Measured properties

[experimental] Pr: melting point = 927 °C
[experimental] ScI3: melting point = 945 °C
[experimental] Pd0.45Ni0.55 (minimum melting point of solid solution series): melting point = 1240 °C
[experimental] Al2TiO5 (orthorhombic): melting point = 1890 °C
[experimental] Rb2CdI4 (incongruent): melting point = 315 °C
[experimental] Sm (bcc): melting point = 1070 °C
[experimental] Si2F6 (sublimes at 1 atm): melting point = -19 °C
[experimental] Al (freezing point, IPTS-68 scale): melting point = 660 °C
[experimental] Ge (cubic): melting point = 936 °C
[experimental] Ni(ClO4)2(H2O)6: melting point = 200 °C
[experimental] Al2O3 (listed as melting or softening temperature): melting point = 2040 °C
[experimental] Pd0.9535Rh0.0465: melting point = 1590 °C
[experimental] LiNbO3 (congruent composition): melting point = 1250 °C
[experimental] PCl2F (triple point): melting point = -144 °C
[experimental] HfSi (incongruent): melting point = 2140 °C
[experimental] MnSi (P213, B20): melting point = 1280 °C